Reported measurements

Experiments find that Tl (Im-3m, β, high-temperature phase, stable above 503 K) has a unit cell of a = 3.882 Å.
Experiments find that Pb3(CO3)2(OH)2 (P31m, white lead, trigonal, average subcell of one composite layer, stacking disordered) has a unit cell of a = 9.06 Å.